The conduction band of Cu2PbGeS4 lies around 1.55 eV above its valence band.

The band gap is 2.37 eV in PbGa2GeS6, against 1.42 eV in Pb2GeSe4.

Take the band gap of Pb5Sb4S11 to be about 1.32 eV.